Measured properties

As measured, CdSiO3 is found to have a standard entropy of 95.5 J/(mol K). Cd (hexagonal) was studied experimentally, and its standard entropy equals 52 J/(mol K). Ag (Fm-3m, fcc, 298 K) was studied experimentally, and its standard entropy equals 42.68 J/(mol K). Gd (298 K) was studied experimentally, and its standard entropy equals 68.55 J/(mol K). Mn3C was studied experimentally, and its standard entropy equals 98.74 J/(mol K). As measured, Se (trigonal) is found to have a standard entropy of 42 J/(mol K). As measured, ReCl3 (298 K) is found to have a standard entropy of 123.9 J/(mol K). WB (tetragonal, 298 K) was studied experimentally, and its standard entropy equals 33.1 J/(mol K). MgCO3 (R-3c, magnesite, 298.15 K) was studied experimentally, and its standard entropy equals 65.7 J/(mol K). As measured, Hg2(N3)2 (298 K) is found to have a standard entropy of 205 J/(mol K). MoO2 (monoclinic, 298 K) was studied experimentally, and its standard entropy equals 46 J/(mol K). As measured, BaO (298 K) is found to have a standard entropy of 70.2 J/(mol K). Pb3O4 (minium, 298.15 K) was studied experimentally, and its standard entropy equals 212 J/(mol K). UOTe (298.15 K) was studied experimentally, and its standard entropy equals 111.7 J/(mol K). As measured, CoO (Fm-3m, rock-salt (B1), 298 K) is found to have a standard entropy of 52.97 J/(mol K). As measured, B (β, 298.15 K) is found to have a standard entropy of 5.86 J/(mol K).